Values from experiment

| formula | indentation hardness [GPa], measured |
|---|---|
| Zr0.85Y0.15O1.925 (Fm-3m, ceramic, cubic fluorite, tape cast sheet) | 14 |
| RuO2 (Pa-3, cubic Pa-3, recovered high-pressure specimen) | 20 |